Values from experiment

formula	density (measured) [g/cm³]
Al5SiN5O2 (12H, calculated from lattice parameters)	3.37
RbFe(SeO4)2(H2O)12 (alum)	2.13
Sb2Te3 (849 K)	6.297
ZrS3 (monoclinic, 298 K)	3.66
LaF3 (293 K)	5.9
BiOCl (printed as specific gravity)	7.72
C (Fd-3m, diamond, printed as specific gravity)	3.5
SmN	8.5
TaC (face-centred cubic)	14.5
K3Co(CN)6 (298 K)	1.878
SiO2 (quartz, given as specific gravity)	2.65
Be (grade I-220-H, 298 K)	1.85
AgLa3SnS7 (hexagonal, calculated from lattice parameters)	5.158
Fe0.808Co0.192	7.98
Zn2Fe3(AsO4)3(OH)4(H2O)10 (Cm, mapimite, measured specific gravity)	2.95
Al2O3 (ceramic, sintered)	3.96